{"formula": "Ag17Sn3", "source": "lab-measured", "Knoop hardness [kgf/mm²]": 78}
{"formula": "ZnS (m-ZnS grade)", "source": "lab-measured", "Knoop hardness [kgf/mm²]": 160}
{"formula": "BeO (ceramic, 99.5% BeO, density 2.87 g/cm3, 100 g load)", "source": "lab-measured", "Knoop hardness [kgf/mm²]": 1200}
{"formula": "CaF2 (500 g load, 298 K)", "source": "lab-measured", "Knoop hardness [kgf/mm²]": 158.3}
{"formula": "ZrC (120 g load)", "source": "lab-measured", "Knoop hardness [kgf/mm²]": 2400}
{"formula": "As2S3 (amorphous, 298 K)", "source": "lab-measured", "Knoop hardness [kgf/mm²]": 109}
{"formula": "Si3N4 (ceramic, pressureless sintered, 1 kg load)", "source": "lab-measured", "Knoop hardness [kgf/mm²]": 1210}
{"formula": "InAs (F-43m, sphalerite)", "source": "lab-measured", "Knoop hardness [kgf/mm²]": 384}
{"formula": "SiC", "source": "lab-measured", "Knoop hardness [kgf/mm²]": 2400}
{"formula": "Mo (100 g load, 99.99% pure)", "source": "lab-measured", "Knoop hardness [kgf/mm²]": 220}
{"formula": "SiC (alpha, 100 g load, perpendicular to c-axis, in the basal plane, 293 K)", "source": "lab-measured", "Knoop hardness [kgf/mm²]": 2755}
{"formula": "TiB2 (100 g load)", "source": "lab-measured", "Knoop hardness [kgf/mm²]": 2710}
{"formula": "Gd3Ga5O12 ((111) face, garnet)", "source": "lab-measured", "Knoop hardness [kgf/mm²]": 1098}
{"formula": "SiO2 (quartz)", "source": "lab-measured", "Knoop hardness [kgf/mm²]": 750}
{"formula": "BaF2", "source": "lab-measured", "Knoop hardness [kgf/mm²]": 80}
{"formula": "TaB2 (100 g load)", "source": "lab-measured", "Knoop hardness [kgf/mm²]": 2615}